Measured properties

Researchers measured NaAlSi2O6(H2O) (at 589 nm, analcite, natural, slightly K-bearing) and found that its refractive index is 1.487.
When Na4P2O6(H2O)10 (at 589 nm, least principal value) is measured, the refractive index is 1.4777.
When Pb4Cu(SO4)2(OH)6 (at 589 nm, chenite, greatest principal value) is measured, the refractive index is 1.927.
Researchers measured K3Cu(CN)4 (R32, at 589 nm, in the basal plane) and found that its refractive index is 1.555.
When PbMoO4 (at 671 nm, wulfenite, Li line, in the basal plane) is measured, the refractive index is 2.402.
Researchers measured LiNbO3 (at 633 nm, interpolated in wavelength from measured data, in the basal plane, 298 K) and found that its refractive index is 2.287.
When LiNbO3 (at 590 nm, trigonal, along c) is measured, the refractive index is 2.187.
When ZrSiO4 (I41/amd, at 589 nm, zircon, least principal value) is measured, the refractive index is 1.94.
When K2SO4 is measured, the refractive index is 1.5.
When GaP (at 5000 nm, cubic) is measured, the refractive index is 2.94.
When Li2SO4(H2O) (at 365 nm, greatest principal value, 298 K) is measured, the refractive index is 1.5029.
Researchers measured HgS (at 671 nm, cinnabar, natural, in the basal plane) and found that its refractive index is 2.819.
Researchers measured InN (P63mc, film, at 1600 nm, wurtzite, n-type, near free-carrier plasma resonance) and found that its refractive index is 1.63.
Researchers measured Ba2NaNb5O15 (Cmm2, at 532.1 nm, orthorhombic tungsten bronze, middle principal value, 303 K) and found that its refractive index is 2.3655.
Researchers measured Au (at 488 nm) and found that its refractive index is 1.08.
Researchers measured GaN (F-43m, at 413 nm, zincblende) and found that its refractive index is 2.9.
When TlGa(SO4)2(H2O)12 (at 656 nm, alum, 283 to 293 K) is measured, the refractive index is 1.5035.
When LiB3O5 (at 589.3 nm, greatest principal value) is measured, the refractive index is 1.6183.
Researchers measured Sr(NO3)2 (Pa-3, at 589 nm, cubic) and found that its refractive index is 1.5665.
When PbCO3 (at 687 nm, cerussite, middle principal value) is measured, the refractive index is 2.0595.
Researchers measured BaB2O4 (β, in the basal plane) and found that its refractive index is 1.66.
Researchers measured SrTiO3 (at 4300 nm) and found that its refractive index is 2.19.
Researchers measured CdTe (at 400 nm) and found that its refractive index is 3.43.
When Na12Ca3Fe2Si12O36 (Pnnm, at 589 nm, imandrite, natural mineral, Fe partly substituted by Mn, Ti, Zr, least principal value) is measured, the refractive index is 1.605.